Laboratory data

- Zr (P63/mmc, alpha, hcp, 278 K): resistivity (measured) 43.74 μΩ cm
- Pd17Se15 (300 K): resistivity (measured) 310 μΩ cm
- Pt (film, sputtered, approximate, 298 K): resistivity (measured) 10 μΩ cm
- TiC: resistivity (measured) 56 μΩ cm